Experimental results

[measured] U (Im-3m, bcc (W type), phase stable above 776 C): unit cell = a = 3.52 Å
[measured] OsAsS (arsenopyrite type, 298 K): unit cell = c = 6.02 Å